Experimental results

Experiments find that VCl2 (293 K) has a density of 3.09 g/cm³. Experiment gives KI (theoretical density) a density of 3.13 g/cm³. Experiments find that SiO2 (amorphous, vitreous silica, Corning 7940 fused silica) has a density of 2.202 g/cm³. Experiment gives BaAl2Si2O8 (293 K) a density of 3.45 g/cm³. Experiments find that SiO2 (α-quartz (high-temperature form, hexagonal), 873 K) has a density of 2.53 g/cm³. Experiment gives ZrSiO4 (approximate, 293 K) a density of 4.51 g/cm³. Experiments find that SiC (powder, β, 95.8% purity) has a density of 3.2 g/cm³. Experiment gives Ba2Ge2Te5 (orthorhombic) a density of 5.755 g/cm³.